Laboratory data

compound & method & unit cell \\
\hline
CdSe (hexagonal) & experiment & a = 4.3 Å, c = 7.01 Å \\